formula, source, static permittivity
"CdTe (F-43m, zincblende, 300 K)", measured, 10.5
InP (microwave substrate), measured, 12.4
"Li2SO4(H2O) (monoclinic, class 2, K33, constant stress, along z axis, 298 K)", measured, 6.5
"Li2Mg3ZrO6 (ceramic, microwave frequency)", measured, 12.6
"Bi0.47Na0.47Ba0.06TiO3 (ceramic, perovskite, poled, constant stress, parallel to poling axis)", measured, 580
"SiO2 (amorphous, fused quartz, microwave)", measured, 3.78
"La3Ga5SiO14 (langasite type, along a, 298 K)", measured, 18
"LiNbO3 (R3c, along c)", measured, 29.5